[experimental] Tl (Im-3m, bcc, for Au): activation energy of diffusion = 0.261 eV
[experimental] SiO2 (amorphous, film, B oxide vapour source, B about 6e18 cm-3, for B): activation energy of diffusion = 3.4 eV
[experimental] Nb (for C, 1473 to 2273 K): activation energy of diffusion = 1.6478 eV
[experimental] Ti (Im-3m, β, below about 1200 C, for Mo): activation energy of diffusion = 1.6001 eV
[experimental] Fe (γ (fcc), interstitial diffusion, for C): activation energy of diffusion = 1.4 eV
[experimental] Ta (bcc, low hydrogen concentration, for H): activation energy of diffusion = 0.14 eV
[experimental] Mg2SiO4 (MgO buffered, for Mg, along [100], 1373 to 1658 K): activation energy of diffusion = 3.13 eV
[experimental] Zn (P63/mmc, hcp, for Zn, in the basal plane, 513 to 683 K): activation energy of diffusion = 1.05 eV
[experimental] LaH3 (approximate value, x about 3, falls steeply with H content, for H): activation energy of diffusion = 0.15 eV
[experimental] FeTi (Pm-3m, CsCl type, low hydrogen concentration, for H): activation energy of diffusion = 0.49 eV
[experimental] Ge (approximate value, for Sb): activation energy of diffusion = 2.5 eV
[experimental] W (for W): activation energy of diffusion = 5.8 eV
[experimental] Al (for Mg): activation energy of diffusion = 1.2147 eV
[experimental] CdTe (Te-saturated, for Te): activation energy of diffusion = 1.38 eV
[experimental] Cu (for Si): activation energy of diffusion = 1.7324 eV
[experimental] Be (for Cu, along c, 973 to 1273 K): activation energy of diffusion = 2.05 eV
[experimental] Fe (Im-3m, bcc, for Fe): activation energy of diffusion = 2.5542 eV
[experimental] KCl (saturation diffusion coefficient, for Cd, 623 to 773 K): activation energy of diffusion = 0.54 eV
[experimental] Zn (P63/mmc, polycrystal, hcp, for Zn): activation energy of diffusion = 1.03 eV
[experimental] GaAs (undoped, excess As pressure, for Sn): activation energy of diffusion = 3.3 eV
[experimental] PbS (1e+18 carriers per cm³, p-type, for Cu): activation energy of diffusion = 0.31 eV
[experimental] SiC (for Be): activation energy of diffusion = 3.1 eV
[experimental] Si (for B): activation energy of diffusion = 3.4 eV
[experimental] Mo (bcc, activation enthalpy of Snoek relaxation, interstitial solute jumps, for N): activation energy of diffusion = 1.3 eV
[experimental] Fe (Im-3m, α, for D, 573 to 1173 K): activation energy of diffusion = 0.083 eV
[experimental] SiO2 (amorphous, film, thermal oxide, Cu ion drift under 4 MV/cm field, for Cu): activation energy of diffusion = 1.2 eV
[experimental] Ni (dilute solute, about 1% alloy diffusion couple, for Mn): activation energy of diffusion = 2.902 eV
[experimental] Si (interstitial oxygen, for O): activation energy of diffusion = 2.54 eV
[experimental] Fe (for C): activation energy of diffusion = 0.87267 eV
[experimental] Ni2Si (polycrystal, orthorhombic, for Ni, 923 to 1183 K): activation energy of diffusion = 2.48 eV
[experimental] V (Im-3m, bcc, dilute limit, for H): activation energy of diffusion = 0.045 eV
[experimental] GaAs (for Mn, 1013 to 1297 K): activation energy of diffusion = 1.7 eV